## K (heat capacity taken from Debye model, 298 K)
Measured results
Grüneisen parameter: 1.65

## Ni
Measured results
Grüneisen parameter: 1.91